Values from experiment

Experiment gives FeSO4(H2O)7 (monoclinic, 298 K) an elastic constant C35 of -1.4 GPa.
Experiments find that CaMgSi2O6 (diopside, 298 K) has an elastic constant C35 of 43 GPa.
Experiments find that CaFeSi2O6 (hedenbergite, 298 K) has an elastic constant C35 of 26 GPa.